- Ni (99.4% Ni, 298 to 373 K): linear thermal expansion coefficient (lab-measured) 13.3 10⁻⁶/K
- Al2O3 (R-3c, ceramic, α (corundum), 99% Al2O3 ceramic): linear thermal expansion coefficient (lab-measured) 6.7 10⁻⁶/K
- Si3N4 (film, pyrolytic from SiH4/NH3 at 800-1000 C, 298 to 1273 K): linear thermal expansion coefficient (lab-measured) 3.85 10⁻⁶/K
- Zn (treated as isotropic): linear thermal expansion coefficient (lab-measured) 29.7 10⁻⁶/K